[measured] (Mg0.95La0.05)2Al4Si5O18.05 (ceramic, microwave frequency): static permittivity = 6.7